Measured properties

composition, source, band gap [eV]
"ZnO (direct, mainly room-temperature values)", experimental, 3.2
"SnS2 (P-3m1, CdI2 type, indirect, optical absorption)", experimental, 2.2
Al0.44Gd3(Si0.70Al0.30)S7, experimental, 2.3
"TlGaSe2 (monoclinic, indirect)", experimental, 1.9
BaTiO3 (tetragonal), experimental, 3.3
"SiC (P63mc, 6H, conduction band minimum labelled X, 2 K)", experimental, 3.0
Sr2Sb2O7 (powder), experimental, 4.0
SnO2 (cassiterite), experimental, 3.5
KGd(WO4)2, experimental, 4.0
Ca2Pb (approximate), experimental, 0.5
"SiC (P63mc, 4H, low temperature (5 K or below), exciton gap plus exciton binding energy)", experimental, 3.3
"GaSe (P-6m2, ε, indirect, extrapolated to zero pressure from high-pressure data, optical absorption, 300 K)", experimental, 2.0
"InN (film, direct, approximate)", experimental, 0.7
Li2MnSnSe4 (orthorhombic), experimental, 2.0
InSb (5 K), experimental, 0.2
Si (diamond structure), experimental, 1.2